Laboratory data

compound & method & activation energy of ionic conduction [kJ/mol] \\
\hline
(CeO2)0.9(Y2O3)0.1 (fluorite, 10 mol% Y2O3 doped, for O) & experiment & 95 \\
LiAl11O17 (beta alumina, high-temperature region, from sigma*T Arrhenius fit, for Li, 453 to 1073 K) & experiment & 36 \\
LiTi2(PO4)3 (ceramic, NASICON type, bulk (grain) component, sample 34% porous, for Li) & experiment & 29 \\
(ZrO2)0.97(Yb2O3)0.03 (ceramic, tetragonal, for O) & experiment & 80 \\
NaBr (extrinsic) & experiment & 77 \\
AgAl11O17 (β-alumina, approximate value, for Ag) & experiment & 17 \\
Li1.4Al0.4Ti1.6(PO4)3 (ceramic, NASICON type, bulk (grain) component, for Li) & experiment & 28 \\
Na3.9Sm0.6P0.3Si2.7O9 (ceramic, Na5YSi4O12 type (N5), grain contribution, glass-ceramic crystallized at 900 C, nominal composition, for Na, 298 to 623 K) & experiment & 18 \\